{"formula": "Mo (polycrystal, for Mo, 2428 to 2813 K)", "source": "experimental", "diffusion prefactor D0 [cm²/s]": 1.8}
{"formula": "NaAl11O17 (β-alumina, M+ self-diffusion, ideal formula, actual has excess M+, for Na, in the basal plane, 473 to 673 K)", "source": "experimental", "diffusion prefactor D0 [cm²/s]": 0.00024}
{"formula": "SiO2 (amorphous, fused silica, network oxygen diffusion, for O)", "source": "experimental", "diffusion prefactor D0 [cm²/s]": 0.012}
{"formula": "CdTe (Cd pressure of congruent sublimation, for Tl, 873 to 1173 K)", "source": "experimental", "diffusion prefactor D0 [cm²/s]": 0.000409}
{"formula": "Ti0.984Co0.016 (for Ti)", "source": "experimental", "diffusion prefactor D0 [cm²/s]": 0.00126}
{"formula": "YBa2Cu3O6.4 (powder, water vapor uptake at 2.3 kPa, OH- diffusion assumed, accompanied by structural change, for OH, 404 to 446 K)", "source": "experimental", "diffusion prefactor D0 [cm²/s]": 6.5e-08}
{"formula": "Ti (polycrystal, β, second of two Arrhenius terms, for V, 1173 to 1818 K)", "source": "experimental", "diffusion prefactor D0 [cm²/s]": 1.4}
{"formula": "Ta (below 198 K, for H)", "source": "experimental", "diffusion prefactor D0 [cm²/s]": 2e-06}
{"formula": "Pu (polycrystal, ε, for Pu, 773 to 885 K)", "source": "experimental", "diffusion prefactor D0 [cm²/s]": 0.02}
{"formula": "Fe2SiO4 (olivine, M1 site, for Mg, 1173 to 1373 K)", "source": "experimental", "diffusion prefactor D0 [cm²/s]": 0.015}
{"formula": "CdTe (first mechanism, hindered by increasing Cd pressure, for Ga)", "source": "experimental", "diffusion prefactor D0 [cm²/s]": 0.0031}
{"formula": "Fe0.873Cr0.127 (polycrystal, α, paramagnetic, for Fe)", "source": "experimental", "diffusion prefactor D0 [cm²/s]": 2.9}